Measured properties

Experiments find that Cu (fcc, for Cu) has a diffusion prefactor D0 of 0.36 cm²/s.